compound & method & resistivity [μΩ cm] \\
\hline
Ti (298 K) & experiment & 38.5 \\
Sn (solid at melting point, 505 K) & experiment & 22.8 \\
Sb (current 83 deg from trigonal axis, approximate absolute value, in the basal plane, 303 K) & experiment & 44.41 \\
Cu0.71Zn0.29 (polycrystal, annealed brass, nominal 70 Cu 30 Zn, 295 K) & experiment & 6.6 \\
Cd (273 K) & experiment & 6.83 \\
Cu0.53Ni0.47 (293 K) & experiment & 49 \\
Pt0.778Cu0.222 (Pt-8.5 wt% Cu, 293 K) & experiment & 50 \\
Ho (along a, 298 K) & experiment & 101.2 \\